Experimental results

In the laboratory, Mg2Y (hexagonal, hP12) shows a unit cell of a = 6.038 Å, c = 9.8 Å.
According to lab measurements, ErBa2Cu3O7 (orthorhombic) has a unit cell of a = 3.82 Å, b = 3.88 Å, c = 11.66 Å.
In the laboratory, Zn2.33Sb0.67O4 (Fd-3m, spinel) shows a unit cell of a = 8.594 Å.
According to lab measurements, Ni3Th7 (P63mc, D10_2) has a unit cell of a = 9.885 Å, c = 6.225 Å.
In the laboratory, Gd3Cl3B (I4132) shows a unit cell of a = 10.96 Å.
In the laboratory, CdK2P2O7(H2O)4 shows a unit cell of a = 10.68 Å, b = 11.37 Å, c = 10.24 Å.
In the laboratory, Co21Nb2B6 (Fm-3m, Cr23C6 type (tau)) shows a unit cell of a = 10.52 Å.
According to lab measurements, Y2O3 (Ia-3, doped with about 1 at.% Nd) has a unit cell of a = 10.604 Å.